compound & method & magnetic order \\
\hline
Fe7Th2 & experiment & ferromagnetic \\
ErPt2Si2 (P4/nmm, CaBe2Ge2 type) & experiment & ferromagnetic \\
Co91P9 (amorphous, chemically deposited, 9 at.% P) & experiment & ferromagnetic \\
NiPt (chemically disordered) & experiment & ferromagnetic \\
Cu0.4Co0.6Fe1.6Al0.4O4 (Fd-3m, polycrystal, spinel) & experiment & ferrimagnetic \\
GdAlO3 (perovskite) & experiment & antiferromagnetic \\
FeO (fcc magnetic-ion lattice) & experiment & antiferromagnetic \\
GdAl2 & experiment & ferromagnetic \\
USb (Fm-3m, NaCl type, type I triple-k structure) & experiment & antiferromagnetic \\
ErCoAl (P63/mmc, MgZn2 type) & experiment & ferromagnetic \\
Pr0.5Ca0.5MnO3 (perovskite, charge-ordered insulating state) & experiment & antiferromagnetic \\
Co65.7Fe4.3Si17B13 (amorphous) & experiment & ferromagnetic \\
CuO & experiment & antiferromagnetic \\
K2FeCl5(H2O) (orthorhombic) & experiment & antiferromagnetic \\
Fe2B (I4/mcm, Al2Cu type) & experiment & ferromagnetic \\
MnI2 & experiment & antiferromagnetic \\